Reported measurements

According to lab measurements, N2H6Cl2 (Pa-3, cubic) has a density of 1.4 g/cm³. According to lab measurements, Bi0.95Ho0.05FeO3 (ceramic, X-ray density, nominal composition, minor impurity phases present) has a density of 8.4 g/cm³. In the laboratory, AlO(OH) (orthorhombic) shows a density of 3 g/cm³. In the laboratory, VN (Fm-3m, rock-salt (B1), theoretical density from lattice constant) shows a density of 6.1 g/cm³. According to lab measurements, Ca3Si6O15(H2O)6 (okenite, calculated from X-ray cell) has a density of 2.2 g/cm³. In the laboratory, AlVO4(H2O)3 (steigerite, calculated from X-ray cell) shows a density of 2.6 g/cm³. In the laboratory, Tb (P63/mmc, α, hcp, 298 K) shows a density of 8.2 g/cm³. According to lab measurements, Tc3Si has a density of 9.8 g/cm³. According to lab measurements, Na3Mg3Al3Si7O22(OH)2 (C2/m, nyböite, calculated from X-ray cell) has a density of 3 g/cm³. According to lab measurements, TlSCN (293 K) has a density of 5 g/cm³. In the laboratory, Ag2Te (P2/m, α, monoclinic) shows a density of 8.4 g/cm³. In the laboratory, NaI (Fm-3m, NaCl structure) shows a density of 3.7 g/cm³. According to lab measurements, (CaO)3(Al2O3)(CaCl2)3(H2O)30 has a density of 1.7 g/cm³. According to lab measurements, PuP (fcc) has a density of 9.8 g/cm³. According to lab measurements, MnCO3 (rhodochrosite, mineral, from specific gravity) has a density of 3.7 g/cm³. According to lab measurements, GeV4S8 (orthorhombic, 25 K) has a density of 3.9 g/cm³.